Task: give the experimental result for PbGe3O7 (incongruent).
Answer: melting point 920 °C

Task: give the experimental result for FeAl2O4 (Fd-3m, spinel, incongruent by some studies, congruent at 1780 C by others).
Answer: melting point 1750 °C

Task: give the experimental result for Y (β, bcc).
Answer: melting point 1522 °C

Task: give the experimental result for Ca3SiO5 (incongruent, to CaO and liquid).
Answer: melting point 2070 °C

Task: give the experimental result for Al2O3 (α, freezing point).
Answer: melting point 2065 °C

Q: What melting point has been measured for MgBr2(H2O)6 (monoclinic crystal)?
A: 172.4 °C.

Q: What melting point has been measured for MgF2?
A: 1264 °C.

Q: What melting point has been measured for Y2O3?
A: 2439 °C.

Task: give the experimental result for CaAl12O19 (incongruent).
Answer: melting point 1850 °C

Q: What melting point has been measured for CaCO3K2CO3?
A: 814 °C.

Task: give the experimental result for W2Zr.
Answer: melting point 2149 °C

Task: give the experimental result for MoB2 (hexagonal).
Answer: melting point 2250 °C

Q: What melting point has been measured for CdS (dissociates above 1360 C)?
A: 1475 °C.

Task: give the experimental result for Kr (solid).
Answer: melting point -157.8 °C

Q: What melting point has been measured for CsI3?
A: 208 °C.

Task: give the experimental result for K2Zn(CN)4.
Answer: melting point 538 °C

Q: What melting point has been measured for KCrCl3?
A: 495 °C.

Task: give the experimental result for NaCl (cubic).
Answer: melting point 801 °C

Task: give the experimental result for Ne (solid, isotope 20Ne).
Answer: melting point -248.49 °C

Task: give the experimental result for PdSb2 (incongruent).
Answer: melting point 680 °C

Task: give the experimental result for CrI2 (monoclinic).
Answer: melting point 868 °C

Q: What melting point has been measured for SeSO3Cl4?
A: 165 °C.

Task: give the experimental result for Hg3Se2Br2 (congruent).
Answer: melting point 566 °C

Q: What melting point has been measured for WC?
A: 2730 °C.

Q: What melting point has been measured for Nb5Si3 (tetragonal)?
A: 2480 °C.

Task: give the experimental result for Pb4Bi2S7 (incongruent).
Answer: melting point 831 °C

Task: give the experimental result for YBa2Cu3O7 (123 orthorhombic, incongruent, peritectic decomposition to Y2BaCuO5 plus liquid).
Answer: melting point 1015 °C

Task: give the experimental result for Na2Ti3O7 (monoclinic).
Answer: melting point 1128 °C

Q: What melting point has been measured for SeO2 (tetragonal, triple point)?
A: 340 °C.

Q: What melting point has been measured for BeCl2?
A: 400 °C.

Task: give the experimental result for TbB66 (cubic).
Answer: melting point 2100 °C

Q: What melting point has been measured for H2SnCl6(H2O)6?
A: 19.2 °C.